Some typical values of the gap are 3.2 eV for Pb₅Ge₃O₁₁, 1.05 eV for PbSnS₂, 1.4 eV for Pb₇Sb₈S₁₉ and 1.9 eV for PbO (tetragonal).